Laboratory data

## AmN (Fm-3m, NaCl type)
Experimental results
unit cell: a = 5 Å

## In (distorted fcc (face-centred tetragonal cell), 293 to 298 K)
Experimental results
unit cell: a = 4.59 Å, c = 4.94 Å

## HgGa2Te4 (I-42m, β)
Experimental results
unit cell: a = 6.03 Å, c = 12.04 Å

## U (polycrystal, α)
Experimental results
unit cell: a = 2.85 Å, b = 5.86 Å, c = 4.94 Å

## La1.85Sr0.15CuO4 (I4/mmm)
Experimental results
unit cell: a = 3.78 Å, b = 3.78 Å, c = 13.23 Å

## Fe3C (cohenite (cementite), natural mineral, some Ni and Co for Fe)
Experimental results
unit cell: a = 4.53 Å, b = 5.08 Å, c = 6.75 Å

## UTl3 (fcc reflections; Cu3Au type suggested)
Experimental results
unit cell: a = 4.67 Å

## BaFe12O19 (P63/mmc, film, 500 nm film annealed 240 min)
Experimental results
unit cell: a = 5.86 Å, c = 23.07 Å

## RbNbWO6 (powder, pyrochlore-related, pseudocubic cell, not cubic at 25 C, 298 K)
Experimental results
unit cell: a = 10.37 Å

## Ni2PSi
Experimental results
unit cell: a = 5.93 Å, b = 4.98 Å, c = 13.63 Å

## Nb2PdSe6 (powder)
Experimental results
unit cell: a = 10.36 Å, b = 3.36 Å, c = 12.14 Å

## H2O (Pn-3m, ice VII, 110 K)
Experimental results
unit cell: a = 3.41 Å

## Ni21Sn2P6 (Fm-3m, C6Cr23 type)
Experimental results
unit cell: a = 11.11 Å

## KAlSi3O8 (potassium feldspar, monoclinic)
Experimental results
unit cell: a = 8.59 Å, b = 12.99 Å, c = 7.19 Å

## Al4C3 (R-3m, D7_1 type)
Experimental results
unit cell: a = 3.33 Å, c = 24.98 Å

## Ca2Mn3O8 (powder)
Experimental results
unit cell: b = 5.85 Å, c = 4.94 Å